Zinc orthotitanate possesses a bandgap of around 3.44 eV.

The conduction band of Cu3TiO4 lies 2.15 eV above its valence band.